Measured properties

compound, source, core-level binding energy [eV]
"TiB2 (film, 1s, in sputter-profiled mixed-phase film, for B)", measured, 187.5
"Se (3p1/2, for Se)", measured, 166.5